Measurements on SnO2 (tetragonal) yield a unit cell of a = 4.747 Å, c = 3.191 Å.
Measurements on Cu2Pb7(SO4)4(SiO4)2(OH)2 (wherryite) yield a unit cell of b = 5.79 Å.
Measurements on Fe3(PO4)2(OH)2 (lipscombite) yield a unit cell of a = 7.31 Å, c = 13.212 Å.
By experiment, one obtains for Na8P8O24(H2O)6 a unit cell of a = 6.622 Å, b = 10.031 Å, c = 11.25 Å.
By experiment, one obtains for CeLuO3 (orthorhombic perovskite, 298 K) a unit cell of a = 5.793 Å, b = 5.997 Å, c = 8.344 Å.
By experiment, one obtains for TmGaZn9O12 (R-3m, (1,9)-type) a unit cell of a = 3.292 Å, c = 87.7 Å.
By experiment, one obtains for Ca2SiS4 (orthorhombic) a unit cell of a = 13.49 Å.
By experiment, one obtains for Ca2La3F(SiO4)3 (P63/m, apatite) a unit cell of a = 9.649 Å, c = 7.09 Å.
Measurements on Nb0.55Hf0.45 (cubic, annealed at 1000 C and quenched) yield a unit cell of a = 3.38 Å.
By experiment, one obtains for BaBe0.75Si1.25 (AlB2 type) a unit cell of a = 4.05 Å, c = 5.05 Å.
By experiment, one obtains for CrCl3(H2O)6 (trans-[CrCl2(H2O)4]Cl·2H2O isomer) a unit cell of c = 11.648 Å.
By experiment, one obtains for AuSn4 (oC20, table remark: 475 K) a unit cell of a = 6.502 Å, b = 6.543 Å, c = 11.705 Å.
Measurements on Cu0.909Sn0.091 (Fm-3m, fcc (A1), solubility limit of solid solution) yield a unit cell of a = 3.702 Å.
By experiment, one obtains for U3Ni3Sn4 (I-43d, Y3Au3Sb4 type, 298 K) a unit cell of a = 9.352 Å.
By experiment, one obtains for MgCsPdF5 (orthorhombic) a unit cell of a = 6.603 Å, b = 7.415 Å, c = 10.548 Å.
By experiment, one obtains for Pb2Al0.5Sb1.5O6.5 (powder, cubic) a unit cell of a = 10.396 Å.
Measurements on PbFe4O7 (P312, plumboferrite) yield a unit cell of a = 11.86 Å, c = 47.14 Å.
Measurements on ThO (cubic) yield a unit cell of a = 5.302 Å.
Measurements on Si3N4 (P63/m, β) yield a unit cell of c = 2.907 Å.
By experiment, one obtains for KH2AsO4 (I-42d, tetragonal, 300 K) a unit cell of a = 7.63 Å, c = 7.163 Å.
By experiment, one obtains for Mg3Si4O10(OH)2 (talc) a unit cell of b = 5.299 Å.
By experiment, one obtains for NbSe2 (3R) a unit cell of a = 3.459 Å.
Measurements on CuLa3SiSe7 (hexagonal) yield a unit cell of a = 10.712 Å.
By experiment, one obtains for Am6Co7Ga21 (P4/mbm, Ho6Co7Ga21 type) a unit cell of a = 16.828 Å, c = 4.197 Å.
Measurements on Fe1.5Cr1.5O4 (Fd-3m, spinel, 293 K) yield a unit cell of a = 8.4 Å.
By experiment, one obtains for SiS2 (SiS2 type) a unit cell of a = 5.6 Å, b = 5.53 Å, c = 9.55 Å.
By experiment, one obtains for MgHg (Pm-3m, CsCl type) a unit cell of a = 3.449 Å.
By experiment, one obtains for PmF3 (P63cm, Z=6 supercell, 290 K) a unit cell of a = 6.97 Å.
Measurements on Co2SiO4 (α, olivine type) yield a unit cell of a = 10.298 Å, b = 5.999 Å, c = 4.78 Å.
Measurements on ZrV2 (Fd-3m, C15) yield a unit cell of a = 7.438 Å.
Measurements on Na2PuF6 (β3, hexagonal) yield a unit cell of a = 6.074 Å, c = 7.15 Å.
Measurements on AlN (hexagonal, 767 K) yield a unit cell of a = 3.119 Å, c = 4.989 Å.